Measured properties

Y (P63/mmc, hcp, 298 K) by measurement -> thermal conductivity 17.2 W/(m K)
Cu (373 K) by measurement -> thermal conductivity 393 W/(m K)
Sr5(VO4)3F (undoped) by measurement -> thermal conductivity 1.7 W/(m K)
Dy3Ga5O12 (Ia-3d, garnet, 300 K) by measurement -> thermal conductivity 3.1 W/(m K)
SiC (ceramic, sintered with Al2O3 additive, commercial beta-SiC powder, 1673 K) by measurement -> thermal conductivity 31 W/(m K)
Ge (473 K) by measurement -> thermal conductivity 40 W/(m K)
SrTiO3 (undoped, 323 K) by measurement -> thermal conductivity 9.79 W/(m K)
AlN (ceramic, spark plasma sintered with 2 wt% Sm2O3 additive) by measurement -> thermal conductivity 120 W/(m K)
Ni (80 K) by measurement -> thermal conductivity 210 W/(m K)
CaO (ceramic, dense, fine-grained, typical value, 1273 K) by measurement -> thermal conductivity 7.8 W/(m K)
BeO (ceramic, 99.5% pure, about 95% dense, 293 K) by measurement -> thermal conductivity 248 W/(m K)
Sn0.96Ge0.04Se (polycrystal, p-type, perpendicular to pressing direction, 823 K) by measurement -> thermal conductivity 0.7 W/(m K)
Bi2Te3 (3e+17 carriers per cm³, n-type, carriers at 77 K, 80 K) by measurement -> thermal conductivity 6.4 W/(m K)
Al (293 K) by measurement -> thermal conductivity 233 W/(m K)
Ti (commercially pure (TA2), 373 K) by measurement -> thermal conductivity 16.33 W/(m K)
NbC (fcc, 296 K) by measurement -> thermal conductivity 14 W/(m K)
MgAl2O4 (Fd-3m, ceramic, spinel, 1473 K) by measurement -> thermal conductivity 5.5 W/(m K)
Cd (mean over 0-100 C, 273 to 373 K) by measurement -> thermal conductivity 103 W/(m K)
Cu (tube material) by measurement -> thermal conductivity 389 W/(m K)
Mo (293 K) by measurement -> thermal conductivity 143 W/(m K)
Si3N4 (approximate) by measurement -> thermal conductivity 33 W/(m K)
Ca5(PO4)3Cl (polycrystal, chlorapatite, 298 K) by measurement -> thermal conductivity 1.38 W/(m K)
GaP (F-43m, 250 K) by measurement -> thermal conductivity 120 W/(m K)
Cs (solid, below melting point) by measurement -> thermal conductivity 36.1 W/(m K)